Experimental results

formula, source, static permittivity
LaGaO3 (orthorhombic perovskite), experimental, 25
"RbCl (Fm-3m, rock-salt, 300 K)", experimental, 4.89
"Li2MoO4 (ceramic, at microwave frequency, sintered at 540 C)", experimental, 5.5
"K0.4608Na0.4992Li0.04Nb0.85Ta0.15O3 (ceramic, at 10 kHz)", experimental, 465
"BaCl2 (anhydrous, at 60 MHz, 293 K)", experimental, 11.4
"CaGa2O4 (ceramic, microwave frequency, sintered at 1275 C)", experimental, 10.6
"PbYb0.25Nb0.25Ti0.5O3 (film, perovskite, epitaxial (001) film, along [001])", experimental, 1000
S (along c), experimental, 4.48
"Ba3CaTa2O9 (ceramic, perovskite, at 7 GHz)", experimental, 30
"PbTe (film, 7.8e+16 carriers per cm³, n-type, at 9 GHz, epitaxial layer, 77 K)", experimental, 1590
"Ca2B6O11(H2O)5 (colemanite, component 11, at 1 kHz, along a, 293 K)", experimental, 20
"SrTiO3 (at 1 kHz, 78 K)", experimental, 2080
"Eu2BaCu0.25Zn0.75O5 (ceramic, microwave frequency)", experimental, 17.2
"(K0.5Na0.5)0.97(Nb0.96Sb0.04)O3 (ceramic, 0.2 wt% CeO2 added, sintered at 1100 C)", experimental, 444
"Pb0.75Ba0.25Nb2O6 (ceramic, 98.5% dense, 298 K)", experimental, 622
"K0.5Bi0.5TiO3 (ceramic, tetragonal, at 10 kHz, lossy, tan delta 0.512, 298 K)", experimental, 511
"Ca3TaGa3Si2O14 (ordered langasite type, along a, 298 K)", experimental, 18.2
"Ba3ZnTa2O9 (ceramic, microwave, 2-12 GHz)", experimental, 30
"CaCO3 (R-3c, calcite, long-wave electrical value, in the basal plane)", experimental, 8.5
"NaI (Fm-3m, NaCl structure, 75 K)", experimental, 6.77
Ba0.4Sr0.6TiO3 (ceramic), experimental, 998
"GaAs (F-43m, zincblende, low frequency)", experimental, 13.1
"Ba4.2(Sm0.7La0.3)9.2Ti18O54 (ceramic, at 3.44 GHz)", experimental, 88
"Ba3ZnNb2O9 (ceramic, at microwave frequency)", experimental, 41